Measured properties

compound & method & formation enthalpy [kcal/mol] \\
\hline
NH4Cl (II, 298 K) & experiment & -75 \\
CsF (Fm-3m, NaCl type, 298 K) & experiment & -132 \\
Cu2O (cuprite, 298 K) & experiment & -40 \\
CaSn (298 K) & experiment & -38 \\